Laboratory data

## NbN (fcc)
Measured results
superconducting temperature: -258 °C